Experimental results

LaMnO3 (perovskite, for Mn) was studied experimentally, and its ordered moment equals 3.9 μB. Mn0.253Pd0.747 (long-period antiphase-domain superstructure, assuming zero Pd moment, for Mn, 77 K) was studied experimentally, and its ordered moment equals 4.1 μB.